Pd₃P has a gap of 0 eV. It is a metal.

Palladium diselenide possesses a gap of 0.4 eV.